Laboratory data

- Tl2S (distorted CdI2 superstructure, hR27, hexagonal axes): unit cell (measured) a = 12.22 Å, c = 18.21 Å
- FeS (superstructure of NiAs type, 298 K): unit cell (measured) c = 11.76 Å
- LaNi5 (polycrystal): unit cell (measured) a = 5.017 Å, c = 3.986 Å
- Ca14Si24O58(OH)8(H2O)2 (P-3, truscottite): unit cell (measured) a = 9.735 Å, c = 18.83 Å
- CrN (orthorhombic): unit cell (measured) a = 2.97 Å, b = 4.12 Å, c = 2.88 Å
- Mg4Al2(OH)12(CO3)(H2O)3 (quintinite-3T): unit cell (measured) a = 10.558 Å, c = 22.71 Å
- Cu (Fm-3m, fcc, approximate, high temperature near melting point): unit cell (measured) a = 3.688 Å
- Tl (Im-3m, β, bcc, 506 K): unit cell (measured) a = 3.882 Å